Reported measurements

(Fe0.91Mn0.09)3C (polycrystal, cementite, mean from 293 K to Curie temperature, along c, 293 K) | experimental | linear thermal expansion coefficient 12 10⁻⁶/K
LaMnO3 (960 K) | experimental | linear thermal expansion coefficient 10.7 10⁻⁶/K
Co (mean coefficient, 473 K) | experimental | linear thermal expansion coefficient 14.2 10⁻⁶/K
Sm (in the basal plane, 297 K) | experimental | linear thermal expansion coefficient 9.6 10⁻⁶/K
Ir0.7504Os0.1264Pt0.1232 (well-annealed alloy, provisional value, 1400 K) | experimental | linear thermal expansion coefficient 7.9 10⁻⁶/K
Co (Fm-3m, fcc, at the hcp-fcc transformation temperature, 690 K) | experimental | linear thermal expansion coefficient 14.2 10⁻⁶/K
CaMgSi2O6 (diopside, along b) | experimental | linear thermal expansion coefficient 18.7 10⁻⁶/K
CsF (Fm-3m, NaCl structure, 283 K) | experimental | linear thermal expansion coefficient 33.8 10⁻⁶/K
NaAl11O17 (β-Al2O3, hexagonal, 298 to 573 K) | experimental | linear thermal expansion coefficient 4 10⁻⁶/K
BN (ceramic, hexagonal, hot-pressed, perpendicular to pressing direction, 1273 K) | experimental | linear thermal expansion coefficient 0.77 10⁻⁶/K
TiO2 (along a, 299 to 728 K) | experimental | linear thermal expansion coefficient 8.2 10⁻⁶/K
MgAl2O4 (ceramic, 98.5% dense, 298 to 1473 K) | experimental | linear thermal expansion coefficient 9 10⁻⁶/K